The gap of GdMo6S8 is 0 eV, as it is metallic.

For PdS, Eg = 1.6 eV.

The gap in ZnS0.5Te0.5 amounts to approximately 2.36 eV.

With a gap of around 3.57 eV, LiInS2 is a wide-gap material.